Laboratory data

formula	diffusion prefactor D0 (measured) [cm²/s]
Ag (for Ag, 773 to 1173 K)	0.895
TlAl11O17 (β-alumina, M+ self-diffusion, ideal formula, actual has excess M+, for Tl, in the basal plane, 473 to 673 K)	6.5e-05
CaAl2Si4O12(H2O)6 (chabazite, self-diffusion, for Ca)	0.12
Fe (α, for H, 230 to 1100 K)	0.00075
Fe3O4 (magnetite, 4He, domain radius 250 um, for He)	4110
LiNbO3 (for Ti)	0.00025
Al2O3 (polycrystal, for Na, 1473 to 2023 K)	0.02
Cu (infinite dilution, for Ag)	0.63
V (Im-3m, bcc, low-temperature term of two-exponential fit, for V)	0.014
Ag (self-diffusion, 105Ag tracer, for Ag, 998 to 1223 K)	0.895
Ag (Fm-3m, fcc, for Hg)	0.08
CoO (for Co, 1173 to 1673 K)	0.0053
Cu (regression of all experimental data, for H)	0.0174
Si (singly negative vacancy component, intrinsic diffusion, for As)	12
Y2O3 (for Y, 1673 to 1943 K)	0.0165
Ce (γ, for Au, 823 to 973 K)	0.0044
Al0.631Zn0.369 (for Zn, 633 to 723 K)	0.16
Si (intrinsic, single-positive-vacancy component, for B)	166.3
FeTi (polycrystal, for Fe, 1123 to 1373 K)	0.135
Cr0.047Ni0.953 (polycrystal, for Ni, 1223 to 1473 K)	1.32
Ag (for O, 685 to 1135 K)	0.0037
Ag0.9868Pb0.0132 (polycrystal, for Pb, 973 to 1073 K)	0.46
W (for Nb, 1578 to 2640 K)	3.01
Fe (γ, for Ni)	0.5